Reported measurements

Q: What thermal conductivity has been measured for CdGeAs2?
A: 4.8 W/(m K).

Task: give the experimental result for Al62.5Cu24.5Fe13 (quasicrystal, 298 K).
Answer: thermal conductivity 1.8 W/(m K)

Task: give the experimental result for Re (1000 K).
Answer: thermal conductivity 45 W/(m K)

Q: What thermal conductivity has been measured for CdTe (lattice part)?
A: 6.3 W/(m K).

Q: What thermal conductivity has been measured for KI (Fm-3m, 300 K)?
A: 2.1 W/(m K).

Q: What thermal conductivity has been measured for CaCO3 (calcite)?
A: 4.6 W/(m K).

Task: give the experimental result for In (100 K).
Answer: thermal conductivity 98 W/(m K)

Q: What thermal conductivity has been measured for Zr (600 K)?
A: 21 W/(m K).

Task: give the experimental result for Al2O3 (R-3c, ceramic, corundum, 1400 K).
Answer: thermal conductivity 5.8 W/(m K)

Q: What thermal conductivity has been measured for Co (1500 K)?
A: 43 W/(m K).

Q: What thermal conductivity has been measured for La0.7Sr0.3CrO3 (298 K)?
A: 2.1 W/(m K).

Task: give the experimental result for V (600 K).
Answer: thermal conductivity 33 W/(m K)

Q: What thermal conductivity has been measured for Fe3O4 (bulk, approximate value, 300 K)?
A: 6 W/(m K).

Task: give the experimental result for Be (hexagonal, 293 K).
Answer: thermal conductivity 210 W/(m K)

Q: What thermal conductivity has been measured for SiO2 (amorphous, film, sputtered, density 2210 kg/m3, 298 K)?
A: 1.2 W/(m K).

Q: What thermal conductivity has been measured for Fe (Im-3m, α (bcc), 293 K)?
A: 75 W/(m K).

Q: What thermal conductivity has been measured for UN (fcc, 1273 K)?
A: 24 W/(m K).

Task: give the experimental result for SiC (cubic, 1073 K).
Answer: thermal conductivity 26 W/(m K)

Q: What thermal conductivity has been measured for Si3N4 (ceramic, sintered, typical value, 298 K)?
A: 33 W/(m K).

Q: What thermal conductivity has been measured for Be (I-70 grade, 298 K)?
A: 216 W/(m K).

Q: What thermal conductivity has been measured for Cu0.706Zn0.294 (brass, nominal 70Cu-30Zn by weight, 473 K)?
A: 143 W/(m K).

Q: What thermal conductivity has been measured for Ge0.75Si0.25 (296 K)?
A: 11 W/(m K).

Task: give the experimental result for Gd3Ga5O12 (garnet, undoped).
Answer: thermal conductivity 7.5 W/(m K)

Q: What thermal conductivity has been measured for NiAl (Pm-3m, B2, 298 K)?
A: 76 W/(m K).